{"formula": "H2O (ice, given as specific gravity, 273 K)", "source": "measured", "density [g/cm³]": 0.9}
{"formula": "La3Ga5SiO14 (langasite)", "source": "measured", "density [g/cm³]": 5.739}
{"formula": "KFe(SO4)2(H2O) (krausite)", "source": "measured", "density [g/cm³]": 2.85}
{"formula": "AgPb3MnSb5S12 (uchucchacuaite, monoclinic, second sample, calculated from X-ray cell)", "source": "measured", "density [g/cm³]": 5.498}
{"formula": "Pt (fcc)", "source": "measured", "density [g/cm³]": 21.43}
{"formula": "LiTaO3 (R3c)", "source": "measured", "density [g/cm³]": 7.46}
{"formula": "KBr", "source": "measured", "density [g/cm³]": 2.79}
{"formula": "Se (γ (metallic))", "source": "measured", "density [g/cm³]": 4.82}